Q: What extinction coefficient has been measured for InP (at 800 nm)?
A: 0.15.

Task: give the experimental result for Y2O3 (film, at 250 nm).
Answer: extinction coefficient 0.004

Q: What extinction coefficient has been measured for K (at 632.8 nm)?
A: 1.75.

Q: What extinction coefficient has been measured for Al (at 619.9 nm)?
A: 7.405.

Task: give the experimental result for Cr2O3 (film, at 248 nm).
Answer: extinction coefficient 0.708

Task: give the experimental result for SiO2 (at 8000 nm, quartz, along c).
Answer: extinction coefficient 0.14379

Q: What extinction coefficient has been measured for GaAs (at 632 nm, 298 K)?
A: 0.19.

Q: What extinction coefficient has been measured for Ag (at 600 nm, 300 K)?
A: 4.09.

Q: What extinction coefficient has been measured for InSb (at 590 nm)?
A: 1.82.

Q: What extinction coefficient has been measured for Al (film, at 450 nm, evaporated)?
A: 5.

Task: give the experimental result for Zn (P63/mmc, at 550 nm, hcp).
Answer: extinction coefficient 3.71

Task: give the experimental result for Na (at 589.3 nm).
Answer: extinction coefficient 2.4

Task: give the experimental result for Ag (at 500 nm).
Answer: extinction coefficient 2.92

Task: give the experimental result for Pt (film, at 999 nm).
Answer: extinction coefficient 6.299

Task: give the experimental result for Si3N4 (amorphous, at 60 nm).
Answer: extinction coefficient 0.647

Task: give the experimental result for InP (at 317.9 nm, 740 K).
Answer: extinction coefficient 1.8021

Task: give the experimental result for Si (at 653 nm).
Answer: extinction coefficient 0.016

Q: What extinction coefficient has been measured for Ag6In4.4Sb61Te28.6 (film, at 405 nm, crystalline, 298 K)?
A: 3.

Task: give the experimental result for PbS (at 1060 nm, 298 K).
Answer: extinction coefficient 0.54

Q: What extinction coefficient has been measured for Au (at 450 nm)?
A: 1.75.

Q: What extinction coefficient has been measured for TiO2 (film, at 1000 nm)?
A: 0.00025.

Q: What extinction coefficient has been measured for PbS (Fm-3m, at 589 nm, galena)?
A: 1.7.

Task: give the experimental result for Mo (film, at 633 nm, sputtered 300 nm film).
Answer: extinction coefficient 3.84

Task: give the experimental result for La (at 404.6 nm, in vacuum).
Answer: extinction coefficient 2.33

Task: give the experimental result for Cs (at 633 nm).
Answer: extinction coefficient 1.18

Q: What extinction coefficient has been measured for Cu (at 258.3 nm)?
A: 1.71.

Task: give the experimental result for Pt (at 404 nm).
Answer: extinction coefficient 2.98

Task: give the experimental result for MgF2 (at 60 nm, along c).
Answer: extinction coefficient 0.612

Task: give the experimental result for TiSi2 (at 1549.8 nm, C54, along a).
Answer: extinction coefficient 4.128

Q: What extinction coefficient has been measured for Rb (at 633 nm)?
A: 1.53.

Q: What extinction coefficient has been measured for ZnSe (at 325 nm)?
A: 0.53.

Task: give the experimental result for Ag (film, at 750 nm, chemically deposited, 298 K).
Answer: extinction coefficient 5.16